TiB by measurement -> Young's modulus 467 GPa
Li0.175Zn0.65Fe2.175O4 (ceramic, spinel, sintered, not fully dense, measured density 4.50 g/cm3) by measurement -> Young's modulus 113 GPa
Mo (polycrystal, as-rolled) by measurement -> Young's modulus 317 GPa
Mo2B5 (293 K) by measurement -> Young's modulus 671.76 GPa
Ir (298 K) by measurement -> Young's modulus 526 GPa
B4C (ceramic, hot-pressed, about 95% dense) by measurement -> Young's modulus 420 GPa
Ta2N (film, as-sputtered, less dense than annealed film, on sapphire) by measurement -> Young's modulus 350 GPa
As2S3 (amorphous) by measurement -> Young's modulus 15.7 GPa